Laboratory data

TiSi2 | experimental | melting point 1460 °C
U3Si5 (congruent) | experimental | melting point 1770 °C
BaAl2Si2O8 (barium feldspar, monoclinic) | experimental | melting point 1715 °C
As2O3 (β) | experimental | melting point 278 °C
Y3Ga5O12 (Ia-3d, garnet) | experimental | melting point 1790 °C
GeSe (incongruent, peritectic decomposition) | experimental | melting point 670 °C
HNO3 (solid) | experimental | melting point -41 °C
Cs3Gd(SO4)3 (incongruent) | experimental | melting point 924 °C
Pu5Si3 (tetragonal, in N2) | experimental | melting point 1377 °C
Cu2ZnSnSe4 (incongruent, peritectic formation) | experimental | melting point 790 °C
BeO (approximate) | experimental | melting point 2530 °C
FeO (wustite) | experimental | melting point 1369 °C